Values from experiment

Experiments find that Sn (polycrystal, cast rod) has a Poisson's ratio of 0.33.

Experiments find that (HfO2)0.9(Y2O3)0.1 (Fm-3m, fluorite, Hill average from single-crystal constants, 298 K) has a Poisson's ratio of 0.315.

Experiments find that Ti (polycrystal, >99% pure, annealed, 298 K) has a Poisson's ratio of 0.34.

Experiments find that Al2O3 (ceramic, commercial sintered alumina, 99.7 wt% Al2O3, density 3.88) has a Poisson's ratio of 0.25.

Experiments find that CaCO3 (R-3c, calcite) has a Poisson's ratio of 0.32.

Experiment gives LiF (isotropic-solid value) a Poisson's ratio of 0.187.

Experiment gives ZnS (CVD) a Poisson's ratio of 0.29.

Experiment gives Al a Poisson's ratio of 0.34.

Experiments find that SiO2 (amorphous, fused silica, 1173 K) has a Poisson's ratio of 0.2.

Experiments find that Al2O3 (ceramic) has a Poisson's ratio of 0.238.

Experiments find that AuSn4 (polycrystal) has a Poisson's ratio of 0.312.

Experiment gives SiO2 (amorphous, silica glass, 273 K) a Poisson's ratio of 0.187.

Experiments find that Al2O3 (R-3c, α-Al2O3, adiabatic, Hill average of single-crystal constants, 300 K) has a Poisson's ratio of 0.236.

Experiment gives Tb (P63/mmc, hcp) a Poisson's ratio of 0.264.

Experiment gives Al2O3 (ruby, Cr-doped laser rod) a Poisson's ratio of 0.25.

Experiments find that Cu50Ti50 (amorphous, 293 K) has a Poisson's ratio of 0.36.

Experiments find that UO2 has a Poisson's ratio of 0.3.

Experiment gives SiC (ceramic, hot-pressed, 298 K) a Poisson's ratio of 0.17.

Experiments find that Pt has a Poisson's ratio of 0.396.

Experiment gives La0.67Ca0.33MnO3 (film, epitaxially strained film, from out-of-plane/in-plane strain ratio) a Poisson's ratio of 0.38.

Experiment gives FeNiCo (polycrystal) a Poisson's ratio of 0.35.

Experiments find that SiC (particulate reinforcement) has a Poisson's ratio of 0.2.

Experiments find that Yb2O3 (Ia-3, polycrystal, Mn2O3 type, 298 K) has a Poisson's ratio of 0.284.

Experiments find that LiF (Fm-3m, rock salt, from stiffness constants, along [100]) has a Poisson's ratio of 0.27.

Experiment gives Y3Al5O12 a Poisson's ratio of 0.25.

Experiment gives CsBr (Pm-3m) a Poisson's ratio of 0.28.

Experiments find that Si3N4 (amorphous, film, stoichiometric LPCVD) has a Poisson's ratio of 0.27.

Experiment gives Ag (fcc, hard drawn) a Poisson's ratio of 0.39.

Experiment gives CsI (Pm-3m, CsCl type, Hill average of measured single-crystal constants, 300 K) a Poisson's ratio of 0.256.

Experiment gives CsBr (adiabatic, Hill average of single-crystal elastic constants, 298 K) a Poisson's ratio of 0.263.

Experiment gives Pt (cubic, 298 K) a Poisson's ratio of 0.3961.

Experiment gives BaF2 (Hill average of single-crystal elastic constants, 295 K) a Poisson's ratio of 0.303.